{"formula": "Gd0.7Yb0.3Ba2Cu3O7 (ceramic, orthorhombic YBa2Cu3O7-x type, oxygen content 7-x, x not stated; nominal composition)", "source": "experimental", "superconducting temperature [K]": 87}
{"formula": "Bi2Sr2Ca2Cu3O10 (Bi2223, onset, transition width 5 K, 97% phase purity)", "source": "experimental", "superconducting temperature [K]": 110}
{"formula": "FeSe (approximate, non-stoichiometric sample)", "source": "experimental", "superconducting temperature [K]": 8}
{"formula": "Nb0.056Mo0.209Re0.294Ru0.344Rh0.097 (P63/mmc, hcp)", "source": "experimental", "superconducting temperature [K]": 5.46}
{"formula": "Mg0.86Sc0.14B2 (AlB2 type, peak of surface resistance derivative, broad transition, reads 4-5 K low)", "source": "experimental", "superconducting temperature [K]": 23}
{"formula": "Bi2Sr2CaCu2O8 (Bi-2212, tetragonal, nominal oxygen content)", "source": "experimental", "superconducting temperature [K]": 85}
{"formula": "Bi1.5Pb0.5Sr2CuO5.75 (nominal composition)", "source": "experimental", "superconducting temperature [K]": 25}
{"formula": "Zr2Ni (polycrystal)", "source": "experimental", "superconducting temperature [K]": 1.18}
{"formula": "La1.8Sr0.2CuO4 (oxygen content 4-delta)", "source": "experimental", "superconducting temperature [K]": 39}
{"formula": "Tl0.5Pb0.5Sr2Ca2Cu3O9 (P4/mmm, approximate maximum value)", "source": "experimental", "superconducting temperature [K]": 120}
{"formula": "Ti0.99965Fe0.00035 (α (hcp), onset of transition, annealed equilibrium alpha phase)", "source": "experimental", "superconducting temperature [K]": 0.44}
{"formula": "Ru2Y", "source": "experimental", "superconducting temperature [K]": 1.52}
{"formula": "Tl", "source": "experimental", "superconducting temperature [K]": 2.47}
{"formula": "Tm1.2Mo6Se8 (Chevrel)", "source": "experimental", "superconducting temperature [K]": 6.3}
{"formula": "HoMo6S8 (Chevrel phase, normal again below 0.65 K)", "source": "experimental", "superconducting temperature [K]": 1.2}
{"formula": "Ga (Cmce, α-Ga)", "source": "experimental", "superconducting temperature [K]": 1.09}